Measured properties

In the laboratory, Np (enthalpy of atomisation at 298 K, 298 K) shows a cohesive energy of 109 kcal/mol.

According to lab measurements, Na (sublimation enthalpy to monatomic gas at 298 K, 298 K) has a cohesive energy of 25.9 kcal/mol.